Laboratory data

compound, source, magnetic order
"FeS (cubic, orthorhombic below the Néel temperature)", experimental, antiferromagnetic
"LaMnO3 (polycrystal, orthorhombic perovskite, A-type)", experimental, antiferromagnetic